Laboratory data

- Ti1.025S2 (polycrystal, lattice part, in-plane direction of sintered sample, in the basal plane, 700 K): thermal conductivity (experimental) 1.08 W/(m K)
- Th (1200 K): thermal conductivity (experimental) 59 W/(m K)
- Pu (400 K): thermal conductivity (experimental) 9.6 W/(m K)
- Ho (in the basal plane, 150 K): thermal conductivity (experimental) 12 W/(m K)
- (SnS)1.2(TiS2)2 (lattice part, in-plane, in the basal plane, 670 K): thermal conductivity (experimental) 0.9 W/(m K)
- ThC (5.03% total C, 0.25% free C, 298 K): thermal conductivity (experimental) 28.9 W/(m K)
- ZnS (polycrystal, CVD): thermal conductivity (experimental) 17.22 W/(m K)
- Ti (minimum of the curve, 800 K): thermal conductivity (experimental) 21.7 W/(m K)